Values from experiment

- Kr (solid, 4.2 K): thermal conductivity (experimental) 0.0052 W/(cm K)
- Pb (194 K): thermal conductivity (experimental) 0.396 W/(cm K)
- Al (technically pure, 298 K): thermal conductivity (experimental) 2.2 W/(cm K)
- BaTiO3 (polycrystal, 300 K): thermal conductivity (experimental) 0.048 W/(cm K)
- W (Im-3m, bcc, 100 K): thermal conductivity (experimental) 2.08 W/(cm K)
- KH2AsO4 (below Curie temperature, along a, 73.5 K): thermal conductivity (experimental) 0.035 W/(cm K)
- Au (373.2 K): thermal conductivity (experimental) 3.13 W/(cm K)
- ZnO (P63mc, wurtzite, measured on Zn face, vapour-phase grown, sample 1): thermal conductivity (experimental) 1.02 W/(cm K)
- ZnO (P63mc, wurtzite, 300 K): thermal conductivity (experimental) 0.54 W/(cm K)
- Ge (p-type, 140 K): thermal conductivity (experimental) 1.4 W/(cm K)
- Cd (at least 99.9% pure, 6 K): thermal conductivity (experimental) 44.2 W/(cm K)
- Au (purity at least 99.9%, 600 K): thermal conductivity (experimental) 3.04 W/(cm K)
- Nb (1000 K): thermal conductivity (experimental) 0.6 W/(cm K)
- BN (ceramic, hexagonal, hot-pressed, parallel to pressing direction, 323 K): thermal conductivity (experimental) 0.19 W/(cm K)
- ZnSO4(H2O)7 (0.25 wt% FeSO4·7H2O impurity, second cooling run, 3.3 K): thermal conductivity (experimental) 0.835 W/(cm K)
- Ni0.3Zn0.7Fe2O4 (polycrystal, large grained, density 5.1 g/cm3, 468 K): thermal conductivity (experimental) 0.0385 W/(cm K)
- Al2O3 (1 MeV electron-irradiated to 1e17/cm2, peak value, 39 K): thermal conductivity (experimental) 52 W/(cm K)
- Fe (99.998+% pure, 300 K): thermal conductivity (experimental) 0.803 W/(cm K)
- Ni (at least 99.9% pure, 10 K): thermal conductivity (experimental) 6 W/(cm K)
- Ag (fcc): thermal conductivity (experimental) 4.26 W/(cm K)
- BN (ceramic, hexagonal): thermal conductivity (experimental) 0.25 W/(cm K)
- In0.47Ga0.53As (300 K): thermal conductivity (experimental) 0.053 W/(cm K)
- Ge (solid at melting point, 1212 K): thermal conductivity (experimental) 0.174 W/(cm K)
- FeSi (along [210], 1173 K): thermal conductivity (experimental) 0.109 W/(cm K)